{"formula": "NaF (mean over a range from 273 K)", "source": "lab-measured", "volume thermal expansion coefficient [10⁻⁶/K]": 98}
{"formula": "Au (293 K)", "source": "lab-measured", "volume thermal expansion coefficient [10⁻⁶/K]": 43.2}
{"formula": "TiO2 (Pbca, brookite, 298 to 898 K)", "source": "lab-measured", "volume thermal expansion coefficient [10⁻⁶/K]": 24.6}
{"formula": "K2SO4 (195 to 294 K)", "source": "lab-measured", "volume thermal expansion coefficient [10⁻⁶/K]": 130}
{"formula": "KCl (195 to 298 K)", "source": "lab-measured", "volume thermal expansion coefficient [10⁻⁶/K]": 101}
{"formula": "MnO (Fm-3m, rocksalt (B1), average up to 1000 C)", "source": "lab-measured", "volume thermal expansion coefficient [10⁻⁶/K]": 35}
{"formula": "Sb (286 to 315 K)", "source": "lab-measured", "volume thermal expansion coefficient [10⁻⁶/K]": 33}
{"formula": "Fe2SiO4 (α (olivine), 300 K)", "source": "lab-measured", "volume thermal expansion coefficient [10⁻⁶/K]": 26.2}
{"formula": "MgSiO3 (ilmenite, 500 K)", "source": "lab-measured", "volume thermal expansion coefficient [10⁻⁶/K]": 24.04}
{"formula": "C (graphite, 293 K)", "source": "lab-measured", "volume thermal expansion coefficient [10⁻⁶/K]": 24}
{"formula": "Mg2Al4Si5O18 (cordierite, unit-cell expansion, mean over range, 297 to 1048 K)", "source": "lab-measured", "volume thermal expansion coefficient [10⁻⁶/K]": 7}
{"formula": "Al2(SO4)3(H2O)18 (85 to 290 K)", "source": "lab-measured", "volume thermal expansion coefficient [10⁻⁶/K]": 81.1}
{"formula": "Mg3Si4O10(OH)2 (talc, from P-V-T equation of state fit)", "source": "lab-measured", "volume thermal expansion coefficient [10⁻⁶/K]": 21.6}
{"formula": "Na0.56Ca0.44Al1.44Si2.56O8 (plagioclase, 1073 K)", "source": "lab-measured", "volume thermal expansion coefficient [10⁻⁶/K]": 20}
{"formula": "Sr3B2SiO8 (powder, 923 K)", "source": "lab-measured", "volume thermal expansion coefficient [10⁻⁶/K]": 27.1}
{"formula": "Pb (600 K)", "source": "lab-measured", "volume thermal expansion coefficient [10⁻⁶/K]": 108}